La5Ti2AgS5O7
Band gap: 2.2 eV

Ti2Nb
Band gap: 0 eV